Reported measurements

compound, source, resistivity [μΩ cm]
"Cu0.796Pd0.204 (70 wt% Cu, 400 K)", lab-measured, 18
"Fe0.052Ni0.948 (5 wt% Fe, 300 K)", lab-measured, 11
"Pt (Fm-3m, fcc, 273 K)", lab-measured, 9.8
Fe (commercial purity), lab-measured, 9